Measured properties

Experiments find that Ag2S (β, for S, 452 K) has a diffusion coefficient of 3.6e-13 cm²/s.
Experiments find that La0.5Sr0.5MnO3 (tracer diffusion coefficient D*, for O, 1073 K) has a diffusion coefficient of 8e-14 cm²/s.
Experiments find that LaFeO3 (tracer, oxygen-deficient (3-delta), pO2 7 kPa, for O, 1273 K) has a diffusion coefficient of 5e-12 cm²/s.
Experiment gives Si (for Ge, 1473 K) a diffusion coefficient of 5.2e-14 cm²/s.
Experiments find that Cu0.97Al0.03 (Cu-Al solid solution, 3 at.% Al, for Al, 1173 K) has a diffusion coefficient of 1.5e-09 cm²/s.
Experiment gives Ge (for Sb, 1123 K) a diffusion coefficient of 8e-11 cm²/s.
Experiments find that LiTaO3 (Li2O out-diffusion, for Li, in the basal plane, 1423 K) has a diffusion coefficient of 4e-09 cm²/s.
Experiment gives Ge (implanted layer, no mask, for Sb, 873 K) a diffusion coefficient of 1.8e-13 cm²/s.
Experiment gives Cr2N (interdiffusion, for N, 1473 K) a diffusion coefficient of 4.2e-08 cm²/s.
Experiments find that Cu0.603Ag0.129Au0.268 (fcc, main ternary interdiffusion coefficient, Au solvent-fixed frame, for Ag, 998 K) has a diffusion coefficient of 3.1e-10 cm²/s.
Experiment gives Fe0.982P0.018 (1 wt% P alloy, for N, 1423 K) a diffusion coefficient of 8.8e-06 cm²/s.
Experiments find that Al2O3 (polycrystal, for Ca, 1640 K) has a diffusion coefficient of 3.1e-09 cm²/s.
Experiments find that Si (intrinsic, approximate, for Sb, 1173 K) has a diffusion coefficient of 8e-17 cm²/s.
Experiments find that CdTe (deuterium, fast component, doped with P, As, Si or In, near minimum total pressure, approximate, for D, 773 K) has a diffusion coefficient of 2e-13 cm²/s.
Experiment gives Si (for Te, 1429 K) a diffusion coefficient of 8e-13 cm²/s.
Experiments find that CoO (chemical diffusion coefficient, undoped, pO2 10^-2.5 atm, for Co, 1273 K) has a diffusion coefficient of 6.4e-07 cm²/s.